Measured properties

As measured, Pr3Pb0.1Ga1.6Se7 (hexagonal, calculated from X-ray cell) is found to have a density of 6.192 g/cm³.

As measured, (Al2O3)4(H2O) (akdalaite, measured specific gravity of natural mineral) is found to have a density of 3.68 g/cm³.

PSBr3 (Pa-3, cubic, calculated from lattice constant) was studied experimentally, and its density equals 2.99 g/cm³.

GaO(OH) (orthorhombic, 298 K) was studied experimentally, and its density equals 5.23 g/cm³.